Laboratory data

compound	unit cell (measured)
Ag3SbS3 (pyrargyrite, rhombohedral)	a = 11.052 Å, c = 8.718 Å
Rb2U2O7	a = 24 Å, b = 13.86 Å, c = 20.57 Å
Mg4Al2(OH)12CO3(H2O)3 (quintinite-2H, supercell, 2 sqrt3 a0)	a = 10.55 Å
Ti1.198S2 (P63mc, 12-layer hexagonal)	a = 3.43 Å, c = 34.38 Å